{"formula": "Na (electrical conductivity, 273 K)", "source": "lab-measured", "resistivity [μΩ cm]": 4.31}
{"formula": "C (graphite, approximate value, in the basal plane, 300 K)", "source": "lab-measured", "resistivity [μΩ cm]": 50}
{"formula": "Cu (solid at melting point, 1356 K)", "source": "lab-measured", "resistivity [μΩ cm]": 9.4}
{"formula": "TaC", "source": "lab-measured", "resistivity [μΩ cm]": 30}
{"formula": "Co (273 K)", "source": "lab-measured", "resistivity [μΩ cm]": 5.59}
{"formula": "Pr (hexagonal, 298 K)", "source": "lab-measured", "resistivity [μΩ cm]": 68}
{"formula": "Mo (bulk metal, 293 K)", "source": "lab-measured", "resistivity [μΩ cm]": 5.7}
{"formula": "Os (polycrystal, 1600 K)", "source": "lab-measured", "resistivity [μΩ cm]": 58.5}